Reported measurements

| formula | Curie temperature [K], lab-measured |
|---|---|
| UAsS (P4/nmm, ZrSiS type) | 124 |
| Co2TiSn (Fm-3m, L2_1) | 359 |
| Fe (film, 2 monolayers average on W(001), with islands) | 200 |
| Fe0.25Ni0.30Pt0.45 (P4/mmm, film, L1_0) | 490 |